Measured properties

Measurements on Si3N4 (amorphous, film) yield a density of 2.8 g/cm³. By experiment, one obtains for Ta3B4 (given as specific gravity) a density of 13.6 g/cm³. By experiment, one obtains for Ho (printed as specific gravity) a density of 8.781 g/cm³. By experiment, one obtains for MoSi2 (C11, tetragonal) a density of 6.28 g/cm³. Measurements on Ce2Al4Si11O4N18 (orthorhombic, calculated X-ray density) yield a density of 3.658 g/cm³. By experiment, one obtains for Zn4Si2O7(OH)2(H2O) (hemimorphite, from specific gravity) a density of 3.47 g/cm³. Measurements on H3PO4(MoO3)12(H2O)30 (hydrate, relative density) yield a density of 2.53 g/cm³. Measurements on Mg3Si2O5(OH)4 (chrysotile, asbestos fibres) yield a density of 2.5 g/cm³. Measurements on (NH4)2CrO4 (298 K) yield a density of 1.9 g/cm³. Measurements on Na2B4O7(H2O)10 (borax, approximate value) yield a density of 1.7 g/cm³. By experiment, one obtains for NH4IO4 a density of 3.06 g/cm³. Measurements on AgLuTe2 (trigonal, CuScS2 type) yield a density of 8.06 g/cm³. Measurements on MgSiO3 (high clinoenstatite (triclinic), 298 K) yield a density of 3.075 g/cm³. By experiment, one obtains for B2O3 (amorphous, 298 K) a density of 1.81 g/cm³. By experiment, one obtains for AgGaSe2 a density of 5.76 g/cm³. Measurements on KBrO3 (R3m) yield a density of 3.27 g/cm³. Measurements on TaBr5 (powder, orthorhombic, X-ray density from lattice parameters) yield a density of 5.05 g/cm³. By experiment, one obtains for LaN (cubic, theoretical) a density of 6.9 g/cm³. Measurements on Cu6Sn5 yield a density of 8.27 g/cm³. Measurements on Al(UO2)3(PO4)2(OH)3(H2O)5.5 (mundite, X-ray density from unit cell) yield a density of 4.295 g/cm³. By experiment, one obtains for Rb2Ga4(HPO4)(PO4)4(H2O)0.5 (monoclinic, calculated from X-ray cell) a density of 3.455 g/cm³. Measurements on Fe7C3 (ferromagnetic, from 0-7 GPa compression fit, 300 K) yield a density of 7.62 g/cm³. By experiment, one obtains for Pb2V3Se5O18 (orthorhombic, calculated from X-ray cell) a density of 5.03 g/cm³. Measurements on NiAs (niccolite) yield a density of 8 g/cm³.